Values from experiment

formula	longitudinal speed of sound (measured) [m/s]
Ba (295 K)	2080